Reported measurements

## Ba5Si4O12(OH)2 (P4/mnc, Si-O(2)', in ring, for Si-O)
Experimental results
bond length: 1.65 Å

## PbMo6S8 (rhombohedral, intracluster d1, longer Mo-Mo bond in Mo6 octahedron, for Mo-Mo)
Experimental results
bond length: 2.732 Å

## Ca2SiB5O9(OH)5 (P21/c, howlite, shortest Si-O, for Si-O)
Experimental results
bond length: 1.62 Å

## K2Ba(S6O6)2 (central S-S bonds, for S-S)
Experimental results
bond length: 2.04 Å

## Se (rhombohedral, for Se-Se)
Experimental results
bond length: 2.35 Å

## Lu2Cl2C (P-3m1, 1T, for Lu-C)
Experimental results
bond length: 2.424 Å

## FeP4 (orthorhombic high-pressure (p), average over the six metal-P bonds, for Fe-P)
Experimental results
bond length: 2.249 Å

## SrTi(PO4)2 (C2/c, shortest of several distances, for P-O, 298 K)
Experimental results
bond length: 1.504 Å

## CoAs3 (Im-3, skutterudite, for As-As)
Experimental results
bond length: 2.46 Å

## Ti5O9 (P-1, triclinic, shortest Ti-O bond, Ti(5)-O(5), for Ti-O, 298 K)
Experimental results
bond length: 1.8425 Å

## EuNi2P2 (I4/mmm, ThCr2Si2 type, for Ni-P)
Experimental results
bond length: 2.3 Å

## Fe4Ti3SbO13(OH) (shortest Sb(III)-O distance, for Sb-O)
Experimental results
bond length: 2.006 Å